Experimental results

## Ca2Al2.67Fe0.33Si3O13H (epidote, natural crystal, 11 mol% Fe end-member)
Experimental results
density: 3.4 g/cm³

## BaS (given as specific gravity)
Experimental results
density: 4.2 g/cm³

## AgI (specific gravity)
Experimental results
density: 5.6 g/cm³

## ThO2
Experimental results
density: 9.8 g/cm³

## H2O (ice XI)
Experimental results
density: 0.93 g/cm³

## Na2H2P2O6(H2O)6 (monoclinic)
Experimental results
density: 1.8 g/cm³

## Ce (Fm-3m, fcc)
Experimental results
density: 6.8 g/cm³

## Si3N4 (P63/m, powder, β, X-ray density)
Experimental results
density: 3.2 g/cm³

## HgS (hexagonal, red)
Experimental results
density: 8.1 g/cm³

## MgB2 (theoretical (X-ray) density)
Experimental results
density: 2.6 g/cm³

## Fe (α bcc)
Experimental results
density: 7.9 g/cm³

## Rb2Ge4Se10 (monoclinic, calculated from X-ray cell)
Experimental results
density: 4.3 g/cm³

## Ba3N2 (298 K)
Experimental results
density: 4.8 g/cm³

## TlDyTe2 (R-3m, α-NaFeO2 type)
Experimental results
density: 7.4 g/cm³

## BaMnO3 (P63mc, α, BaNiO3 type)
Experimental results
density: 6.1 g/cm³

## Sc(NO3)3(H2O)4 (P2/m)
Experimental results
density: 1.8 g/cm³